Laboratory data

When Mg2La4Ti3Si4O22 (perrierite) is measured, the unit cell is a = 13.818 Å, b = 5.677 Å, c = 11.787 Å.
When KMgSO4Cl(H2O)3 (kainite) is measured, the unit cell is a = 19.75 Å, b = 16.24 Å.
Researchers measured K2HgBr2(SCN)2 (hexagonal) and found that its unit cell is a = 12.896 Å, c = 11.293 Å.
Researchers measured Ni0.63Ge0.37 (P63/mmc, NiAs type) and found that its unit cell is c = 4.998 Å.
Researchers measured U (powder, α, graphically interpolated between measured temperatures, 293 K) and found that its unit cell is a = 2.853 Å, b = 5.867 Å, c = 4.955 Å.
When Ce3Ge4IrRh3 (U3Ni4Si4 type) is measured, the unit cell is a = 4.084 Å, b = 4.244 Å, c = 25.04 Å.
When Nb3Ge (Pm-3n, A15, CVD, unirradiated, order parameter 0.86) is measured, the unit cell is a = 5.142 Å.
Researchers measured UO2 and found that its unit cell is a = 5.468 Å.
When KI (Fm-3m, B1) is measured, the unit cell is a = 7.066 Å.
Researchers measured Na8Al8Si16O48(H2O)22 (P63/mmc, gmelinite, natural, near-ideal composition, minor K and Ca) and found that its unit cell is a = 13.756 Å, c = 10.064 Å.
Researchers measured ThIn3 (Pm-3m, powder, L12, 298 K) and found that its unit cell is a = 4.695 Å.
Researchers measured SiO2 (tridymite, orthorhombic) and found that its unit cell is a = 5.04 Å, b = 8.74 Å, c = 8.24 Å.
When S (face-centred orthorhombic, 298 K) is measured, the unit cell is a = 10.5 Å, b = 12.95 Å, c = 24.6 Å.
Researchers measured Ni2P (P-62m, Fe2P type, annealed at 700 °C, in Ni-P-Sn multiphase sample) and found that its unit cell is a = 5.861 Å.
When Tb2TiO5 (powder, orthorhombic, 1073 K) is measured, the unit cell is a = 10.473 Å, b = 11.296 Å, c = 3.76 Å.
When In2Mo6Te6 (P63/m) is measured, the unit cell is c = 4.581 Å.